TaBe₁₂ is a metal, with no gap.

What is the gap of FeBe₂? It has none, as it is a metal.

What is the gap of Nb₂Be₁₇? It has none, as it is a metal.

The gap of Be₂₂Tc is 0 eV, as it is metallic.